composition & method & magnetic order \\
\hline
CeVO3 (orthorhombic perovskite) & experiment & antiferromagnetic \\
K2IrCl6 (Fm-3m, type III, below the transition temperature) & experiment & antiferromagnetic \\
Cu3Mn2F12(H2O)12 & experiment & ferrimagnetic \\
KCuF3 (tetragonal perovskite, A type, one-dimensional character) & experiment & antiferromagnetic \\
La0.7Sr0.3MnO3 (film, 40 K) & experiment & ferromagnetic \\
Mn2Sb (Cu2Sb type) & experiment & ferrimagnetic \\
FeBO3 (easy-plane anisotropy) & experiment & antiferromagnetic \\
CeTe2 (tetragonal) & experiment & antiferromagnetic \\
Co2FeGe (film, sputtered, atomically disordered, slightly off-stoichiometric, 298 K) & experiment & ferromagnetic \\
Fe0.686Ni0.314 (fcc) & experiment & ferromagnetic \\
LaNi4Fe (P6/mmm, weak ferromagnetic behaviour) & experiment & ferromagnetic \\
CoBr2 (metamagnet, easy-plane anisotropy) & experiment & antiferromagnetic \\
EuMnO3 (perovskite, weak parasitic ferromagnetism) & experiment & antiferromagnetic \\
La0.6Sr0.4FeO3 & experiment & antiferromagnetic \\
CeSb (1.5 K) & experiment & antiferromagnetic \\
UGe2 (Cmmm, ZrGa2 type) & experiment & ferromagnetic \\
BiFeO3 (rhombohedrally distorted perovskite, G-type locally, with long-period incommensurate spin cycloid) & experiment & antiferromagnetic \\
K5V3F14 (P4/mnc, chiolite type) & experiment & ferrimagnetic \\
Co3B & experiment & ferromagnetic \\
Fe0.50Mn0.45Al0.05 (Fm-3m, powder, fcc, disordered alloy) & experiment & antiferromagnetic \\
Cu2MnAl (Fm-3m, polycrystal, Cu2MnAl type Heusler, ribbon) & experiment & ferromagnetic \\
PrMnO3 (Pnma, orthorhombic perovskite, A-type) & experiment & antiferromagnetic \\
La1.885Sr0.115CuO4 (low-temperature orthorhombic (LTO), coexists with suppressed superconductivity) & experiment & antiferromagnetic \\
Co1.2Fe0.8Ge0.5Ga0.5Mo3N (powder, 5 K) & experiment & antiferromagnetic \\
NaOsO3 (Pnma, GdFeO3 type perovskite, G-type) & experiment & antiferromagnetic \\
Tl2NiF4 & experiment & antiferromagnetic \\
MnF2 & experiment & antiferromagnetic \\
URhSn (P-62m, ZrNiAl type) & experiment & ferromagnetic \\
Cr2O3 (corundum structure) & experiment & antiferromagnetic \\
MnCo2O4 (spinel) & experiment & ferrimagnetic \\
CrSBr (FeOCl type, bulk, A-type) & experiment & antiferromagnetic \\
RbCoF3 & experiment & antiferromagnetic \\